Laboratory data

compound & method & Curie temperature [K] \\
\hline
Gd0.76Tb0.24 & experiment & 280 \\
Au80V19Fe1 & experiment & 43 \\
LaFe11.384Mn0.356Si1.26H1.52 (first-order magnetic transition) & experiment & 290 \\
Ba2NiReO6 (Fm-3m) & experiment & 18 \\
Mn3CuN & experiment & 143 \\
GdAl2 & experiment & 153 \\
DyZn & experiment & 140 \\
PuH2.74 & experiment & 107 \\
GdTiFe11 & experiment & 603 \\
Fe0.5Cu0.5Cr2S4 (approximate) & experiment & 355 \\
Co0.05(LiNb)0.95O3 (film, Co-implanted LiNbO3 surface layer, oxygen-deficient (O3-delta)) & experiment & 710 \\
CsMn0.65Ni0.35F3 & experiment & 50 \\